| compound | unit cell, experimental |
|---|---|
| Be2GeO4 (R-3) | a = 12.77 Å, c = 8.41 Å |
| P4S4 (α, monoclinic) | a = 9.779 Å, b = 9.055 Å, c = 8.759 Å |
| FeNb0.2W0.8O4 (powder, wolframite) | b = 5.7 Å |
| Ta2H (tetragonal) | a = 3.38 Å, c = 3.41 Å |
| GeFe2O4 (Fd-3m, spinel, natural brunogeierite) | a = 8.409 Å |
| UP2O7 (K6_1 type) | a = 8.63 Å |
| HgV2O6 (high-temperature orthorhombic) | a = 14.43 Å, b = 5.894 Å, c = 4.925 Å |
| SiC (R3m, 27R) | a = 3.08 Å, c = 68 Å |
| SiO2 (quartz) | a = 4.914 Å, c = 5.405 Å |
| Al2PO4(OH)3 (augelite) | a = 13.124 Å |
| Cs4Sn5S12(H2O)2 (orthorhombic, alternative axis setting) | a = 13.11 Å, b = 16.239 Å, c = 14.232 Å |
| VB2 | a = 3.006 Å, c = 3.056 Å |
| Mn3Si (body-centred cubic) | a = 5.714 Å |
| Zr0.8891Y0.2218O2.1109 (cubic, 11.09 mol% Y2O3) | a = 5.145 Å |
| Cs3Cu3Cl8OH (monoclinic, 173 K) | a = 13.374 Å, b = 9.699 Å, c = 13.621 Å |
| Fe (Im-3m, α, bcc, 1184 K) | a = 2.89 Å |
| Bi2Sr2CuO6 (Bi2201, orthorhombic) | a = 5.371 Å, b = 5.372 Å, c = 24.59 Å |
| Pd3Pb2Se2 (hexagonal axes) | c = 14.621 Å |
| MnBe2 (hexagonal) | a = 4.239 Å, c = 6.924 Å |
| KInS2 (R-3m, α-NaFeO2 type, 298 K) | a = 3.875 Å, c = 21.794 Å |
| Rh3In5As2 (Im-3m, powder, Ir3Ge7 type) | a = 9.165 Å |
| ThMn12 (b.c. tetragonal) | a = 8.74 Å, c = 4.95 Å |
| BaS (cubic, 298 K) | a = 6.388 Å |
| Fe5Si3 (P63/mcm, D8_8) | a = 6.759 Å, c = 4.72 Å |
| UO3 (P-3m1, UO3(I), hexagonal) | a = 3.963 Å, c = 4.16 Å |
| MgHg2 (C11) | a = 3.83 Å, c = 8.78 Å |
| SrB6 (cubic) | a = 4.199 Å |
| Na8KSi9O18(OH)9(H2O)19 (megacyclite) | a = 24.91 Å, b = 11.94 Å, c = 14.92 Å |
| MgZn2 (β′2, hexagonal, semicoherent disc precipitate in Mg-Zn alloy) | a = 5.2 Å, c = 8.48 Å |
| CeFe10.64Re1.36 (I4/mmm, ThMn12 type) | a = 8.547 Å, c = 4.746 Å |
| Y2C (R-3m, CdCl2 type, rhombohedral) | c = 17.96 Å |
| Cu2CoGeSe4 (tetragonal) | a = 5.561 Å, c = 5.5 Å |